Reported measurements

Task: give the experimental result for ThO2.
Answer: thermal conductivity 10 W/(m K)

Task: give the experimental result for Bi2Te3 (80 K).
Answer: thermal conductivity 6.4 W/(m K)

Task: give the experimental result for K (Im-3m, bcc, 293.15 K).
Answer: thermal conductivity 102.4 W/(m K)

Q: What thermal conductivity has been measured for Al (900 K)?
A: 217.6 W/(m K).

Q: What thermal conductivity has been measured for CeB6 (Pm-3m, CaB6 type)?
A: 23 W/(m K).

Q: What thermal conductivity has been measured for Cu (pure, 300 K)?
A: 372 W/(m K).

Q: What thermal conductivity has been measured for Cu0.686Zn0.314 (approximate, composition from weight percent, 194 K)?
A: 92 W/(m K).

Q: What thermal conductivity has been measured for ThO2 (298 K)?
A: 9.7 W/(m K).

Task: give the experimental result for Nb4AlC3 (lattice part, 298 K).
Answer: thermal conductivity 3.9 W/(m K)

Q: What thermal conductivity has been measured for Bi2S2.90Cl0.10 (polycrystal, orthorhombic, Cl-doped, textured sintered sample, perpendicular to pressing direction, total, 298 K)?
A: 0.67 W/(m K).

Q: What thermal conductivity has been measured for B (600 K)?
A: 11.3 W/(m K).

Task: give the experimental result for U (polycrystal, 973.2 K).
Answer: thermal conductivity 43 W/(m K)

Task: give the experimental result for TiC (ceramic, hot-pressed).
Answer: thermal conductivity 17.2 W/(m K)

Task: give the experimental result for Cu (873 K).
Answer: thermal conductivity 355 W/(m K)

Q: What thermal conductivity has been measured for Ga2O3 (β, floating-zone grown, along [001])?
A: 21 W/(m K).

Q: What thermal conductivity has been measured for Al6Si2O13 (ceramic, mullite, 3-10% porosity, 373 K)?
A: 5.44 W/(m K).